Experiment gives KH2PO4 (at 633 nm, r63, clamped) a Pockels coefficient of 8.8 pm/V.
Experiments find that KNbO3 (orthorhombic perovskite (mm2), r33) has a Pockels coefficient of 64 pm/V.
Experiment gives NH4H2PO4 (r63) a Pockels coefficient of -8.5 pm/V.
Experiments find that Ag3AsS3 (R3c, at 633 nm, proustite, r33, unclamped) has a Pockels coefficient of 0.22 pm/V.
Experiment gives LiNbO3 (trigonal (3m), r22, high frequency (clamped)) a Pockels coefficient of 3.4 pm/V.
Experiment gives GaP (F-43m, zincblende, r41, 298 K) a Pockels coefficient of 0.97 pm/V.
Experiment gives AgGaSe2 (at 1150 nm, r63, unclamped) a Pockels coefficient of 3.9 pm/V.
Experiment gives KTiOAsO4 (at 633 nm, r33) a Pockels coefficient of 38 pm/V.
Experiment gives Ba2NaNb5O15 (point group mm2, r33, clamped) a Pockels coefficient of 29 pm/V.
Experiment gives CuGaS2 (I-42d, at 1150 nm, r41, 298 K) a Pockels coefficient of 1.9 pm/V.
Experiments find that HgS (at 633 nm, r41, unclamped) has a Pockels coefficient of 1.5 pm/V.
Experiment gives LiNbO3 (at 632.8 nm, r13, unclamped, congruent, 298 K) a Pockels coefficient of 10 pm/V.
Experiments find that LiTaO3 (at 630 nm, r13) has a Pockels coefficient of 7 pm/V.
Experiment gives LiNbO3 (at 633 nm, r33, stoichiometric) a Pockels coefficient of 38 pm/V.
Experiments find that Ba2NaNb5O15 (at 633 nm, orthorhombic, r42, clamped, about 100 MHz, 298 K) has a Pockels coefficient of 79 pm/V.
Experiments find that Ba2NaNb5O15 (at 633 nm, r51, low frequency (60 Hz)) has a Pockels coefficient of 90 pm/V.
Experiments find that KNbO3 (at 632.8 nm, mm2, r42, clamped) has a Pockels coefficient of 360 pm/V.
Experiment gives Ba4.35Na1.65Nb9.65Ti0.35O30 (effective r_c, from half-wave voltage, 298 K) a Pockels coefficient of 36 pm/V.
Experiment gives GaAs (at 900 nm, r41, clamped) a Pockels coefficient of 1.2 pm/V.
Experiments find that HgS (at 633 nm, α (cinnabar), r41, unclamped) has a Pockels coefficient of 1.6 pm/V.
Experiment gives SiO2 (quartz, r41) a Pockels coefficient of 0.1 pm/V.
Experiments find that InP (at 1060 nm, cubic, -43m, r41, unclamped) has a Pockels coefficient of 1.4 pm/V.
Experiment gives GaAs (r41, clamped, magnitude only) a Pockels coefficient of 1.5 pm/V.
Experiment gives SiO2 (r11, clamped) a Pockels coefficient of 0.23 pm/V.
Experiments find that Ba2NaNb5O15 (at 633 nm, mm2, r51) has a Pockels coefficient of 90 pm/V.
Experiments find that CsTiOAsO4 (at 632.8 nm, r13, unclamped, 298 K) has a Pockels coefficient of 14 pm/V.
Experiments find that BaTiO3 (P4mm, at 546 nm, tetragonal perovskite, effective rc = r33-(no/ne)^3 r13, unclamped) has a Pockels coefficient of 108 pm/V.
Experiment gives LiNbO3 (r22 = -r12 = -r61) a Pockels coefficient of 6 pm/V.
Experiments find that NH4H2PO4 (r41, magnitude only) has a Pockels coefficient of 24 pm/V.
Experiment gives KTiOAsO4 (at 633 nm, r13) a Pockels coefficient of 12 pm/V.
Experiment gives CuCl (at 633 nm, r41, unclamped (low frequency)) a Pockels coefficient of 3.6 pm/V.
Experiment gives NH4H2PO4 (at 546 nm, r63, unclamped) a Pockels coefficient of -8.5 pm/V.